| composition | electron mass [m_e], experimental |
|---|---|
| GaAs (density-of-states and conductivity mass equal) | 0.067 |
| Ge (conductivity (optical) mass) | 0.12 |
| GaAs (film, n-type VPE, ND 4.33e14 cm-3, cyclotron mass at 337 um, about 21 kOe, 4.2 K) | 0.066 |
| GaP (longitudinal) | 7.2 |
| GaP (conduction band, megagauss fields, 119 and 337 um wavelengths, transverse) | 0.25 |
| Ge (Fd-3m, diamond cubic, average of ellipsoidal minimum) | 0.2 |
| CoSb3 (skutterudite, approximate, n-type (Te or Pd doped), from transport) | 1.6 |
| GaSb (film, Te-doped, n-type, above 50 K) | 0.04 |
| Te (at photon energy 73.4 meV, nonparabolic band, along c) | 0.085 |
| CdTe (298 K) | 0.1 |
| PbS (fcc, transverse) | 0.08 |
| InSb (2.3e+17 carriers per cm³, n-type, mass at Fermi level, nonparabolic band; measured at either 77 or 296 K) | 0.027 |
| CuAlS2 | 0.12 |
| PbTe (4.8e+19 carriers per cm³, density-of-states, single parabolic band analysis, n-type, 300 K) | 0.32 |
| InSb (band edge, 10 to 60 K) | 0.014 |
| Ge (from phosphorus donor 2p± level splitting, transverse, 4.2 K) | 0.077 |